Measured properties

By experiment, one obtains for FeAl a melting point of 1250 °C.

Measurements on H2 (solid, ortho-para equilibrium) yield a melting point of -259.3 °C.

By experiment, one obtains for K2Se2 a melting point of 460 °C.

By experiment, one obtains for Ni2Si (P63/mmc, high-temperature form, Ni2In type) a melting point of 1318 °C.

By experiment, one obtains for LiNH2 a melting point of 373 °C.

Measurements on Nb (bcc) yield a melting point of 2465 °C.

Measurements on ZrC0.85 (congruent composition, approximate C content) yield a melting point of 3420 °C.

Measurements on NH4HF2 (orthorhombic, F5_8) yield a melting point of 126 °C.

By experiment, one obtains for Tc (P63/mmc, A3) a melting point of 2170 °C.

By experiment, one obtains for Al2O3 (corundum (α)) a melting point of 2050 °C.

Measurements on K2Ca(VO3)4 (congruent) yield a melting point of 542 °C.

Measurements on SO3 (α, under pressure, sublimes at 1 atm) yield a melting point of 62.2 °C.